KBr (isothermal pressure derivative of adiabatic modulus, 298 K) | experimental | pressure derivative of the bulk modulus 5.56
NaCl (Fm-3m, NaCl structure, isothermal, dB_T/dP, 298 K) | experimental | pressure derivative of the bulk modulus 5.38
MgF2 (P42/mnm, rutile) | experimental | pressure derivative of the bulk modulus 5.1
NH4ClO4 (solid, isothermal, Birch-Murnaghan fit with K0 = 12.7 GPa, FC-75 or NaCl medium, 298 K) | experimental | pressure derivative of the bulk modulus 11
ZrSiO4 (I41/amd, zircon, adiabatic modulus) | experimental | pressure derivative of the bulk modulus 6.5
Mg2SiO4 (olivine, adiabatic, 298 K) | experimental | pressure derivative of the bulk modulus 4.2
Mg1.8Fe0.2SiO4 (Fd-3m, ringwoodite, adiabatic, hydrous with about 1 wt% H2O, fit up to 10 GPa, 298 K) | experimental | pressure derivative of the bulk modulus 5.3
Al2SiO5 (Pnma, sillimanite, uncertainty 3) | experimental | pressure derivative of the bulk modulus 4
LiI (Fm-3m, NaCl structure, Murnaghan fit to 45 kbar) | experimental | pressure derivative of the bulk modulus 4.32
H2O (ice VII, extrapolated to zero pressure, 300 K) | experimental | pressure derivative of the bulk modulus 4.7
ZnS (F-43m, polycrystal, B3, 10 um grains, fit over 0 to 9 GPa) | experimental | pressure derivative of the bulk modulus 7
Al2O3 (R-3c, corundum, adiabatic modulus, at about the Debye temperature) | experimental | pressure derivative of the bulk modulus 4.3
CaO | experimental | pressure derivative of the bulk modulus 4.5
Al2O3 (R-3c, corundum) | experimental | pressure derivative of the bulk modulus 3.99
Mg2SiO4 (Fd-3m, ringwoodite, adiabatic modulus, at about the Debye temperature) | experimental | pressure derivative of the bulk modulus 4.8
ZnO (P63mc, zincite, adiabatic bulk modulus, isothermal pressure derivative) | experimental | pressure derivative of the bulk modulus 4.78
Pb (600 K) | experimental | pressure derivative of the bulk modulus 7.08
BN (F-43m, c-BN) | experimental | pressure derivative of the bulk modulus 4.1
ThAs | experimental | pressure derivative of the bulk modulus 3.4
H2O (ice VII/VIII, Birch-Murnaghan, extrapolated to zero pressure, 100 K) | experimental | pressure derivative of the bulk modulus 4.48
CdSe | experimental | pressure derivative of the bulk modulus 5.3
YBa2Cu3O7 (powder, oxygen-deficient (7-δ), exact oxygen content unknown, 298 K) | experimental | pressure derivative of the bulk modulus 2.9
BC4N (hexagonal) | experimental | pressure derivative of the bulk modulus 6.6
Co2SiO4 (Fd-3m, powder, spinel) | experimental | pressure derivative of the bulk modulus 4